compound, source, ferroelectric Curie temperature [°C]
LiNbO3, lab-measured, 1190
"Ba0.98Ca0.02Zr0.02Ti0.98O3 (orthorhombic-tetragonal coexistence, with 0.3 mol% MnO2 added)", lab-measured, 120
Ba0.25Sr0.65Ca0.1Nb2O6, lab-measured, 62
RbHSO4, lab-measured, -9.4